Experiments find that CaCO3 (calcite, 298 K) has an elastic constant C14 of -20.5 GPa.